Measured properties

Ba6Ga3.75Ge21.25 (clathrate-IX, metallic conduction, 0.25 excess electrons per formula, 943 K) by measurement -> Seebeck coefficient -150 μV/K
Nb0.99Zr0.01 (polycrystal, high-purity wire, annealed at 1000 C, 80 K) by measurement -> Seebeck coefficient 2.7 μV/K